Experimental results

MgAl2(PO4)2(OH)2 (lazulite, mean specific gravity of gem material) by measurement -> density 3.1 g/cm³
Hf (α, hexagonal, 293 K) by measurement -> density 13.31 g/cm³
K2CuF4 by measurement -> density 3.29 g/cm³
IrNb (P4/mmm, L1_0) by measurement -> density 15.2 g/cm³
FeF3 (hexagonal) by measurement -> density 3.52 g/cm³
B6As (R-3m, boron carbide type, rhombohedral, 300 K) by measurement -> density 3.59 g/cm³
LaB6 by measurement -> density 4.76 g/cm³
H6TeO6 (cubic) by measurement -> density 3.2 g/cm³
MgNH4Cl3(H2O)6 (Pnna) by measurement -> density 1.456 g/cm³
Ag (native mineral) by measurement -> density 10.5 g/cm³
ZrO2 (ceramic, 298 K) by measurement -> density 5.8 g/cm³
Cs2MnGe3Se8 (orthorhombic) by measurement -> density 4.53 g/cm³